Laboratory data

In the laboratory, CdO (Fm-3m, rock-salt, 298 K) shows a heat capacity of 43.46 J/(mol K).
According to lab measurements, CeC2 (I4/mmm, C11, 298.15 K) has a heat capacity of 61.01 J/(mol K).
In the laboratory, PbO (red, 298 K) shows a heat capacity of 45.81 J/(mol K).
According to lab measurements, Li (99.95% Li, previously cooled to 85 K, 298.15 K) has a heat capacity of 24.9 J/(mol K).
In the laboratory, CdTe (F-43m, zincblende, 298 K) shows a heat capacity of 50 J/(mol K).
In the laboratory, V (mean over 0 to 100 C, 273 to 373 K) shows a heat capacity of 25.5 J/(mol K).
In the laboratory, Th (fcc, 293 K) shows a heat capacity of 26.2 J/(mol K).
In the laboratory, HBO2 (298 K) shows a heat capacity of 54.39 J/(mol K).
In the laboratory, Cu (fcc, 273 to 373 K) shows a heat capacity of 24.7 J/(mol K).
In the laboratory, CuI (298 K) shows a heat capacity of 54 J/(mol K).
In the laboratory, Ti (P63/mmc, α, hexagonal close-packed, 298 K) shows a heat capacity of 25.01 J/(mol K).
In the laboratory, PuC0.84 (298 K) shows a heat capacity of 47.1 J/(mol K).
According to lab measurements, ZnS (CVD material) has a heat capacity of 45.8 J/(mol K).
According to lab measurements, Mg2Si (Fm-3m, C1, 298 K) has a heat capacity of 67.84 J/(mol K).
According to lab measurements, FeS (298 K) has a heat capacity of 50.52 J/(mol K).
In the laboratory, Mg (mean over the range, 293 to 373 K) shows a heat capacity of 25.34 J/(mol K).
In the laboratory, Zn (hexagonal, 273 to 373 K) shows a heat capacity of 25.7 J/(mol K).
According to lab measurements, Ag (293 to 373 K) has a heat capacity of 27 J/(mol K).
According to lab measurements, Al2O3 (ceramic, substrate ceramic, density 3.76 g/cm3) has a heat capacity of 76.5 J/(mol K).
According to lab measurements, PbCl2 (298 K) has a heat capacity of 76.99 J/(mol K).
In the laboratory, Na (mean over 0 to 100 C, 273 to 373 K) shows a heat capacity of 28 J/(mol K).
In the laboratory, S (rhombic α, 298 K) shows a heat capacity of 22.6 J/(mol K).
According to lab measurements, Fe (298 K) has a heat capacity of 24.97 J/(mol K).
According to lab measurements, CoO (298 K) has a heat capacity of 55.27 J/(mol K).
In the laboratory, BaCO3 (289 to 320 K) shows a heat capacity of 80.14 J/(mol K).
In the laboratory, Er (298 K) shows a heat capacity of 27.9 J/(mol K).
According to lab measurements, C (Fd-3m, diamond, 273 K) has a heat capacity of 5 J/(mol K).
In the laboratory, TiC (cubic) shows a heat capacity of 31.2 J/(mol K).
In the laboratory, Mg(OH)2 (298 K) shows a heat capacity of 77.25 J/(mol K).
According to lab measurements, CuS (P63/mmc, covellite, 298 K) has a heat capacity of 47.82 J/(mol K).
According to lab measurements, Er2(SO4)3 (Pbcn, orthorhombic, 298.15 K) has a heat capacity of 271.1 J/(mol K).
In the laboratory, Be (P63/mmc, hcp, 293 K) shows a heat capacity of 16.97 J/(mol K).